Reported measurements

Measurements on Be3N2 (Mn2O3 type) yield a density of 2.7 g/cm³.
Measurements on MnSO4(H2O)5 (triclinic) yield a density of 2.1 g/cm³.
By experiment, one obtains for Ag0.93Cu1.07S (I, cubic, X-ray density, 469 K) a density of 6.3 g/cm³.
By experiment, one obtains for Cd(NH4)2(SO4)2(H2O)6 a density of 2.1 g/cm³.
By experiment, one obtains for FeSO4(H2O)5 (siderotile) a density of 2.2 g/cm³.
Measurements on Gd3Co (Pnma, Fe3C type, X-ray density) yield a density of 8.3 g/cm³.
By experiment, one obtains for Gd3Ga5O12 a density of 7.1 g/cm³.
By experiment, one obtains for P (violet) a density of 2.3 g/cm³.
Measurements on Tl2SiF6(H2O)2 (hexagonal) yield a density of 5.7 g/cm³.
Measurements on Na7.33Ag0.67Ge4Se10 (monoclinic, X-ray density) yield a density of 4 g/cm³.
Measurements on LaSI (Pbca, orthorhombic) yield a density of 5.2 g/cm³.
By experiment, one obtains for Dy (hcp, 297 K) a density of 8.6 g/cm³.
By experiment, one obtains for ZnF2 (298 K) a density of 5 g/cm³.
Measurements on HfB (cubic) yield a density of 13 g/cm³.
By experiment, one obtains for C (graphite, theoretical pore-free crystal density) a density of 2.3 g/cm³.
By experiment, one obtains for SiO2 (amorphous, film, plasma-deposited, average, contains 2-9 at.% H) a density of 2.3 g/cm³.